[experimental] Na2Si5O11 (amorphous, glass, self-diffusion, for Na, 623 to 773 K): activation energy of diffusion = 22 kcal/mol
[experimental] Au0.5Ni0.5 (polycrystal, for Ni): activation energy of diffusion = 44 kcal/mol
[experimental] Fe (polycrystal, α, for Fe, 1133 to 1173 K): activation energy of diffusion = 57 kcal/mol
[experimental] Co (Fm-3m, β, fcc, for Co, 1273 to 1573 K): activation energy of diffusion = 62 kcal/mol